Reported measurements

In the laboratory, Y2Fe14B (from Curie-Weiss fit, for Fe) shows an effective paramagnetic moment of 4 μB.

According to lab measurements, RbMnF3 (for Mn) has an effective paramagnetic moment of 6.04 μB.

According to lab measurements, Cs2NaPuCl6 (Curie-Weiss fit above 25 K, for Pu) has an effective paramagnetic moment of 1.16 μB.

In the laboratory, PrNi2Si2 (for Pr) shows an effective paramagnetic moment of 3.67 μB.

According to lab measurements, Er2PtSi3 (Fddd, polycrystal, Ba2LiSi3 type, Curie-Weiss fit above about 20 K, for Er) has an effective paramagnetic moment of 9.6 μB.

According to lab measurements, GdRh5 (high-temperature phase, unannealed, for Gd) has an effective paramagnetic moment of 7.95 μB.

According to lab measurements, Cs2MoOCl5 (for Mo) has an effective paramagnetic moment of 1.72 μB.

According to lab measurements, La13Cu9V4O38.5 (P63/m, fit 30-220 K, for Cu) has an effective paramagnetic moment of 1.28 μB.

In the laboratory, CeRu2Al10 (amorphous, film, sputtered, nominal composition, high-temperature region, for Ce) shows an effective paramagnetic moment of 1.19 μB.

According to lab measurements, TbH2 (apparent moment at ordinary temperatures, for Tb) has an effective paramagnetic moment of 9.8 μB.

In the laboratory, Ho2O3 (for Ho) shows an effective paramagnetic moment of 10.4 μB.

In the laboratory, Cs3CoCl5 (for Co, 300 K) shows an effective paramagnetic moment of 4.67 μB.

In the laboratory, MnBr2 (Curie-Weiss law not obeyed, for Mn, 298 K) shows an effective paramagnetic moment of 5.82 μB.

According to lab measurements, TbAl2 (for Tb) has an effective paramagnetic moment of 9.81 μB.

In the laboratory, Cr(NH3)5I2 (for Cr, 90 K) shows an effective paramagnetic moment of 4.87 μB.

In the laboratory, ErBa2Cu3O7 (orthorhombic 1-2-3, for Er) shows an effective paramagnetic moment of 9.3 μB.